As measured, K (high-T fit to heat capacity near half the Debye temperature, calorimetric) is found to have a Debye temperature of 99 K. As measured, GaP (F-43m, zincblende, 300 K) is found to have a Debye temperature of 460 K. Mg (from heat capacity near T = half theta, calorimetric) was studied experimentally, and its Debye temperature equals 330 K. As measured, Ar (solid, fit to specific heat at temperatures near the Debye temperature, calorimetric) is found to have a Debye temperature of 85 K. As measured, Li (limit T to 0 K, calorimetric) is found to have a Debye temperature of 344 K. As measured, I (at T about half the Debye temperature, calorimetric) is found to have a Debye temperature of 105 K. Ag (Fm-3m, fcc, approximate, calorimetric) was studied experimentally, and its Debye temperature equals 215 K. As measured, TeI (α, low-temperature limit, from 1.5 to 5 K, calorimetric) is found to have a Debye temperature of 111 K. As measured, Sn (β (white), bct, 0 K) is found to have a Debye temperature of 196 K. As measured, MnTe (from heat capacity at 80 to 100 K, calorimetric) is found to have a Debye temperature of 166 K. As measured, Pr (limiting value at 0 K; ultrasonic or calorimetric, not stated which) is found to have a Debye temperature of 146.5 K. Ti0.79Mo0.21 (β, calorimetric) was studied experimentally, and its Debye temperature equals 308 K. As measured, Rh0.65Cu0.35 (Rh not removed from surface, calorimetric) is found to have a Debye temperature of 348 K. Cu2GeSe3 was studied experimentally, and its Debye temperature equals 168 K. Th (zero-temperature value, extrapolated from 4 K, elastic) was studied experimentally, and its Debye temperature equals 163.83 K. As measured, Rh0.8Ru0.2 (from 1.4 to 4.2 K data, calorimetric) is found to have a Debye temperature of 454.7 K. As measured, Zn81Sc13Mg6 (icosahedral quasicrystal) is found to have a Debye temperature of 240 K. As measured, Ni (bulk value, listed beside LEED surface values) is found to have a Debye temperature of 390 K. Cu (calorimetric, 14.51 K) was studied experimentally, and its Debye temperature equals 329.6 K. In (calorimetric, 0 K) was studied experimentally, and its Debye temperature equals 109 K. As measured, GaN (α, 300 K) is found to have a Debye temperature of 821 K. C (graphite) was studied experimentally, and its Debye temperature equals 800 K. As measured, Fe (low-temperature limit, elastic) is found to have a Debye temperature of 477 K. Bi6Cu2Se3.4Br0.6O6 (polycrystal, elastic) was studied experimentally, and its Debye temperature equals 205 K. CsBr (Pm-3m, CsCl structure, elastic, 298 K) was studied experimentally, and its Debye temperature equals 149 K. Mg0.9971Al0.0029 (Gruneisen theta from resistivity, resistivity) was studied experimentally, and its Debye temperature equals 328 K. KF (Fm-3m, NaCl structure, low-temperature limit, elastic, 0 K) was studied experimentally, and its Debye temperature equals 332.8 K. As measured, C (Fd-3m, diamond, approximate) is found to have a Debye temperature of 2200 K. As measured, K is found to have a Debye temperature of 91.1 K. BP (F-43m, zincblende) was studied experimentally, and its Debye temperature equals 1025 K. As measured, Sr8Ga16Ge30 (diffraction) is found to have a Debye temperature of 271 K. As measured, CuInS2 (I-42d, roquesite, extrapolated to 0 K) is found to have a Debye temperature of 273 K.